Experimental results

By experiment, one obtains for Ag (at 58.4 nm) an extinction coefficient of 0.33. Measurements on C (amorphous, film, at 632 nm, diamond-like carbon, Nd:YAG laser-sputtered from graphite, 25% sp2) yield an extinction coefficient of 0.32. By experiment, one obtains for Au (at 650 nm) an extinction coefficient of 3.53. By experiment, one obtains for Au (at 4762 nm) an extinction coefficient of 27.6. Measurements on Se (amorphous, film, at 400 nm) yield an extinction coefficient of 0.838. By experiment, one obtains for V (at 633 nm) an extinction coefficient of 2.83. By experiment, one obtains for Cu (film, at 1500 nm, indicative, varies with preparation) an extinction coefficient of 10.3. Measurements on Ag (at 750 nm) yield an extinction coefficient of 5.05. By experiment, one obtains for Ti (film, at 532 nm, 298 K) an extinction coefficient of 2.9. Measurements on InP (at 95.4 nm) yield an extinction coefficient of 0.82. By experiment, one obtains for Sn (film, at 10000 nm, white tin, 293 K) an extinction coefficient of 46.4. Measurements on VO2 (film, at 633 nm, monoclinic, semiconducting phase, below 340 K transition) yield an extinction coefficient of 0.4. Measurements on K (at 632.8 nm) yield an extinction coefficient of 1.75. Measurements on Ir (at 579 nm) yield an extinction coefficient of 4.87. By experiment, one obtains for Fe (at 124 nm) an extinction coefficient of 0.97. By experiment, one obtains for Cu (at 10600 nm) an extinction coefficient of 64.3.